Measured properties

Q: What formation enthalpy has been measured for La2O3 (α, 298 K)?
A: -1790 kJ/mol.

Q: What formation enthalpy has been measured for Ca2Al2FeSi3O12(OH) (epidote, 298 K)?
A: -6460 kJ/mol.

Q: What formation enthalpy has been measured for K2WCl6 (298 K)?
A: -1380 kJ/mol.

Q: What formation enthalpy has been measured for CaAl2Si4O12(H2O)4 (laumontite, 298 K)?
A: -7230 kJ/mol.

Q: What formation enthalpy has been measured for MnBr2 (298 K)?
A: -371 kJ/mol.

Task: give the experimental result for KCl (sylvite, 298 K).
Answer: formation enthalpy -436 kJ/mol

Task: give the experimental result for SbO2 (298 K).
Answer: formation enthalpy -448 kJ/mol

Q: What formation enthalpy has been measured for Mg2FeH6?
A: -232 kJ/mol.

Q: What formation enthalpy has been measured for BaCl2Ba(OH)2 (298 K)?
A: -1820 kJ/mol.

Q: What formation enthalpy has been measured for Al2O3 (δ, 298 K)?
A: -1660 kJ/mol.

Q: What formation enthalpy has been measured for CuCl?
A: -138 kJ/mol.

Task: give the experimental result for AlCl3 (CrCl3 type, 298 K).
Answer: formation enthalpy -704 kJ/mol

Task: give the experimental result for Sr3PuO6 (298.15 K).
Answer: formation enthalpy -3040 kJ/mol

Task: give the experimental result for KH (298 K).
Answer: formation enthalpy -58 kJ/mol

Q: What formation enthalpy has been measured for ZrC (Fm-3m, B1, 298 K)?
A: -197 kJ/mol.

Q: What formation enthalpy has been measured for Al(OH)3 (hydrargillite)?
A: -1290 kJ/mol.